Measured properties

Task: give the experimental result for Si3N4 (ceramic, technical ceramic).
Answer: density 3.2 g/cm³

Task: give the experimental result for CeB6 (nominal MB6, borothermal reduction).
Answer: density 4.8 g/cm³